Experiment gives CaFe2O4 (for Fe, 1073 to 1473 K) a diffusion prefactor D0 of 0.4 cm²/s.

Experiment gives Si (for O, 673 to 1673 K) a diffusion prefactor D0 of 0.21 cm²/s.